composition & method & formation enthalpy [kJ/mol] \\
\hline
MgSO4 (298 K) & experiment & -1284.9 \\
ScF3 (hexagonal, 298 K) & experiment & -1648.9 \\
Tl2Se (298.15 K) & experiment & -94.1 \\
As2Se3 (amorphous, 298.15 K) & experiment & -53.1 \\
Cu9Al4 (298 K) & experiment & -294 \\
BaSO4 (Pnma, barite, 298 K) & experiment & -1473 \\
Al6Si2O13 (mullite, 298 K) & experiment & -6771.7 \\
Bi2Se3 (selected average of experimental determinations, 298.15 K) & experiment & -145.5 \\
KAl2AlSi3O10(OH)2 (muscovite, 298 K) & experiment & -5981.6 \\
Eu6WO12 & experiment & -5977.7 \\
As2Te3 (C2/m) & experiment & -38 \\
Ag8GeTe6 (298 K) & experiment & -245 \\